Ni0.889Cr0.111 (composition converted from weight %, 473.15 K) was studied experimentally, and its thermal conductivity equals 20.934 W/(m K). C (Fd-3m, diamond, type 1, 298 K) was studied experimentally, and its thermal conductivity equals 900 W/(m K). Al2O3 (reinforcement particles) was studied experimentally, and its thermal conductivity equals 30 W/(m K). Nd1.85Ce0.15CuO4 (in the basal plane, 300 K) was studied experimentally, and its thermal conductivity equals 25 W/(m K).